Reported measurements

Researchers measured Zn (hexagonal, 670 K) and found that its elastic constant C11 is 133.95 GPa.